Laboratory data

[measured] PbTe (single-valley band curvature mass, transverse, 298 K): hole mass = 0.02 m_e
[measured] GaP (F-43m, zincblende, averaged over directions, light holes): hole mass = 0.17 m_e